Measured properties

[experimental] SiC (ceramic, α, sintered, 98% dense, 298 K): Young's modulus = 421 GPa
[experimental] Al6Si2O13 (mullite): Young's modulus = 220 GPa